The valence and conduction bands of cadmium bromide are separated by around 4.5 eV.

How wide is the band gap in bismuthyl bromide (BiOBr)? It's around 2.75 eV.